Band-gap energy
- Nb3As: 0 eV
- Rb2Cr3As3: 0 eV